Reported measurements

CS2 by measurement -> heat of fusion 4.39 kJ/mol
Ga (orthorhombic) by measurement -> heat of fusion 5.59 kJ/mol
NH4Cl (solid) by measurement -> heat of fusion 10.6 kJ/mol
Mg2SiO4 by measurement -> heat of fusion 142 kJ/mol
MnS by measurement -> heat of fusion 26.4 kJ/mol
GeBr4 by measurement -> heat of fusion 12.1 kJ/mol
Al (fcc) by measurement -> heat of fusion 10.7 kJ/mol
(KPO3)3 by measurement -> heat of fusion 55.49 kJ/mol
GdCl3 by measurement -> heat of fusion 40.71 kJ/mol
WOBr4 by measurement -> heat of fusion 58.6 kJ/mol
NaNO3 (I) by measurement -> heat of fusion 15.5 kJ/mol
Fe2SiO4 (metastable congruent melting) by measurement -> heat of fusion 89.3 kJ/mol
H2O (ice, at 0 °C) by measurement -> heat of fusion 6 kJ/mol
InI3 by measurement -> heat of fusion 18.5 kJ/mol
MoF6 (I) by measurement -> heat of fusion 4.326 kJ/mol
NaCl (Fm-3m, NaCl structure) by measurement -> heat of fusion 28.8 kJ/mol
B2Cl4 by measurement -> heat of fusion 10.79 kJ/mol
ICl by measurement -> heat of fusion 11 kJ/mol
Se (hexagonal) by measurement -> heat of fusion 6.159 kJ/mol
Pu by measurement -> heat of fusion 2.84 kJ/mol
Li2SiO3 by measurement -> heat of fusion 28.033 kJ/mol
Na2SiO3 by measurement -> heat of fusion 54 kJ/mol
P4O10 by measurement -> heat of fusion 48.116 kJ/mol
NaBr by measurement -> heat of fusion 26.15 kJ/mol